Laboratory data

composition, source, Debye temperature [K]
"Au (limit at 0 K, elastic)", measured, 161.6
Ti0.1Nb0.9 (calorimetric), measured, 264
TiO2, measured, 782
"Pb (approximate, rounded value)", measured, 100
"Li (fitted to heat capacity near half the Dulong-Petit value, calorimetric)", measured, 400
"Na (fit over the temperature range, calorimetric, 50 to 240 K)", measured, 172
"Ga (rhom, from measurements near half the Debye temperature)", measured, 240
"NbN0.84 (Fm-3m, B1, computed per mole of metal atoms only, calorimetric)", measured, 331
"KCN (Fm-3m, NaCl type, elastic)", measured, 123
"Cu (high-T fit to heat capacity near half the Debye temperature, calorimetric)", measured, 315
Al (cubic), measured, 420
"Ne (Fm-3m, fcc)", measured, 76
"La1.85Ba0.15CuO4 (nominal O4, calorimetric)", measured, 359
Er, measured, 167
Mo0.6Re0.4 (bcc), measured, 340
"Ne (solid, low-temperature limit, from T^3 specific heat, calorimetric)", measured, 75
"AlSb (F-43m, sphalerite, from Cv at this temperature, calorimetric, 80 K)", measured, 347
"C (Fd-3m, diamond, effective value at T near half the Debye temperature, calorimetric)", measured, 2028
Be (approximate value), measured, 920
"Be (for T near half the Debye temperature, calorimetric)", measured, 940
Ga, measured, 240
"MoC0.5 (β, computed per mole of metal atoms, not per mole of all atoms, calorimetric)", measured, 492
"COS (for 0 to 15 K, calorimetric)", measured, 95
"Sn (Fd-3m, gray, fit where Cv is about half the Dulong-Petit value, calorimetric)", measured, 260